Values from experiment

[experimental] Eu2AlO3N (tetragonal): unit cell = a = 3.682 Å, c = 12.38 Å
[experimental] VOBr (bulk): unit cell = a = 3.775 Å, b = 3.38 Å, c = 8.425 Å